Experimental results

MgV2O6 (298 K) by measurement -> standard entropy 160.6 J/(mol K)
CaSO4 (anhydrite, 298 K) by measurement -> standard entropy 107.4 J/(mol K)
PbTe (cubic) by measurement -> standard entropy 118 J/(mol K)
Zn (298.15 K) by measurement -> standard entropy 41.21 J/(mol K)
Al2O3(H2O) (diaspore, 298 K) by measurement -> standard entropy 70.54 J/(mol K)
Au (fcc, 298 K) by measurement -> standard entropy 47.4 J/(mol K)
ZrF4 (monoclinic, 298 K) by measurement -> standard entropy 104.6 J/(mol K)
CaH2 (298.15 K) by measurement -> standard entropy 42 J/(mol K)
PbClF by measurement -> standard entropy 121.75 J/(mol K)
Ti2O3 (298 K) by measurement -> standard entropy 77.37 J/(mol K)
Sn (β, 298.15 K) by measurement -> standard entropy 51.6 J/(mol K)
Zr (298.15 K) by measurement -> standard entropy 38.99 J/(mol K)
CoBr2 (trigonal) by measurement -> standard entropy 134 J/(mol K)
CaCO3 (aragonite, 298.15 K) by measurement -> standard entropy 90.21 J/(mol K)
Rb (298 K) by measurement -> standard entropy 76.73 J/(mol K)
MgSiO3 (298 K) by measurement -> standard entropy 67.77 J/(mol K)